Task: give the experimental result for ThO2 (approximate value, 1773 K).
Answer: thermal conductivity 2.4 W/(m K)

Q: What thermal conductivity has been measured for UO2 (300 K)?
A: 8.4 W/(m K).